NbN (Fm-3m, rock salt) was studied experimentally, and its unit cell equals a = 4.388 Å.
Mg (close-packed hexagonal) was studied experimentally, and its unit cell equals a = 3.203 Å, c = 5.199 Å.
As measured, LaAl3(PO4)2(OH)6 (R-3m, florencite-(La)) is found to have a unit cell of a = 6.987 Å, c = 16.248 Å.
IrSi1.75 (monoclinic) was studied experimentally, and its unit cell equals a = 5.542 Å, b = 14.166 Å, c = 12.426 Å.
TaS2 (4Hb) was studied experimentally, and its unit cell equals a = 3.332 Å, c = 23.62 Å.
As measured, Ag3In (hcp) is found to have a unit cell of a = 2.95 Å, c = 4.79 Å.
K2Mo6Se6 (P63/m) was studied experimentally, and its unit cell equals a = 9.011 Å.
As measured, Ta (P-421m, β) is found to have a unit cell of a = 10.211 Å, c = 5.306 Å.
AlMoB (AlMoB type, oC12) was studied experimentally, and its unit cell equals a = 3.212 Å, b = 13.985 Å, c = 3.102 Å.
BaTi6V2O16(H2O) (I41/a, mannardite) was studied experimentally, and its unit cell equals a = 14.357 Å, c = 5.908 Å.
As measured, GaSe (γ, rhombohedral) is found to have a unit cell of a = 3.755 Å, c = 23.92 Å.
As measured, Ce2O3 (P-3m1, La2O3 type) is found to have a unit cell of a = 3.889 Å, c = 6.054 Å.
As measured, VB65 (R-3m, β-rhombohedral boron type) is found to have a unit cell of a = 10.972 Å, c = 23.908 Å.
Li3PO4 was studied experimentally, and its unit cell equals a = 6.115 Å, b = 5.239 Å, c = 4.855 Å.
TiCl3 (α, 298 K) was studied experimentally, and its unit cell equals a = 6.158 Å.
As measured, Nd(NO3)3(H2O)6 is found to have a unit cell of a = 9.308 Å, b = 11.745 Å, c = 6.789 Å.
Sn2Fe (I4/mcm, CuAl2 type) was studied experimentally, and its unit cell equals a = 6.533 Å, c = 5.323 Å.
Nb0.4W0.6 was studied experimentally, and its unit cell equals a = 3.2 Å.
As measured, NH4H2PO4 (I-42d, H2_2 (KH2PO4 type)) is found to have a unit cell of a = 7.54 Å, c = 7.56 Å.
As measured, Fe5N2 (P-31m, siderazot) is found to have a unit cell of a = 2.74 Å, c = 4.39 Å.
As measured, VC is found to have a unit cell of a = 4.16 Å.
Ba0.66Ru4O8 (hollandite, tetragonal) was studied experimentally, and its unit cell equals a = 9.821 Å, c = 3.121 Å.
Pb9As13S28 (liveingite, monoclinic) was studied experimentally, and its unit cell equals a = 8.429 Å.
As measured, U3Si2 (P4/mbm, U3Si2 type) is found to have a unit cell of a = 7.33 Å, c = 3.903 Å.